In0.54Ga0.46As0.92P0.08 (film, 3.1e+18 carriers per cm³, p-type, Cd-doped LPE epilayer, Yb added to melt, 300 K) | lab-measured | hole mobility 47 cm²/(V s)
Te (P3121, hexagonal, heavy holes, 300 K) | lab-measured | hole mobility 700 cm²/(V s)
C (Fd-3m, diamond, natural diamond, highest value, Hall) | lab-measured | hole mobility 1800 cm²/(V s)
SiC (300 K) | lab-measured | hole mobility 100 cm²/(V s)
CdTe (V-doped, 300 K) | lab-measured | hole mobility 100 cm²/(V s)
C (P63/mmc, graphite, along c, 300 K) | lab-measured | hole mobility 90 cm²/(V s)
Al0.33Ga0.67As (film, 1.6e+18 carriers per cm³, Be-implanted p-type, annealed 600 C 60 s, Hall, 298 K) | lab-measured | hole mobility 73 cm²/(V s)
PbSe | lab-measured | hole mobility 950 cm²/(V s)
Ge (diamond structure, 298 K) | lab-measured | hole mobility 1900 cm²/(V s)
C (adamantine, Hall, 300 K) | lab-measured | hole mobility 1550 cm²/(V s)
Si (acceptor doping 1e16 cm-3) | lab-measured | hole mobility 420 cm²/(V s)
Mg2Si (298 K) | lab-measured | hole mobility 60 cm²/(V s)
Ge (typical bulk value, 298 K) | lab-measured | hole mobility 1820 cm²/(V s)
BN (film, 8e+12 carriers per cm³, hexagonal, maximum value, bulk epilayer, 700 K) | lab-measured | hole mobility 18 cm²/(V s)
IrSb3 (1e+19 carriers per cm³, skutterudite, 298 K) | lab-measured | hole mobility 460 cm²/(V s)
GaSe | lab-measured | hole mobility 15 cm²/(V s)
CuInS2 (film, as-grown, three-source evaporation) | lab-measured | hole mobility 1.4 cm²/(V s)
GaAs (film, 4.3e+18 carriers per cm³, p-type, Si- or Ge-doped, LPE layer, Hall) | lab-measured | hole mobility 41 cm²/(V s)
SiC (F-43m, 1e+16 carriers per cm³, 3C, p-type, Hall, 300 K) | lab-measured | hole mobility 40 cm²/(V s)
In2Te3 (β, 298 K) | lab-measured | hole mobility 5 cm²/(V s)
InP (F-43m, zincblende, approximate) | lab-measured | hole mobility 200 cm²/(V s)
PbTe (1.2e+18 carriers per cm³, p-type, Ag-doped, Hall, 77 K) | lab-measured | hole mobility 100 cm²/(V s)
GaN (film, 3e+17 carriers per cm³, p-type, Mg-doped, approximate value) | lab-measured | hole mobility 3 cm²/(V s)
ZnTe (F-43m, zincblende, unintentionally doped) | lab-measured | hole mobility 110 cm²/(V s)